Task: give the experimental result for NaTl (Fd-3m, B32 (NaTl type)).
Answer: unit cell a = 7.473 Å

Q: What unit cell has been measured for PdSb2 (cubic)?
A: a = 6.452 Å.

Q: What unit cell has been measured for MgIn2 (cubic)?
A: a = 4.6 Å.

Q: What unit cell has been measured for Ca5Ag3 (tetragonal)?
A: a = 8.039 Å, c = 15.011 Å.